The band-gap energy is 1.0 eV for Li3Sb (hexagonal) and 1.6 eV for aluminium antimonide.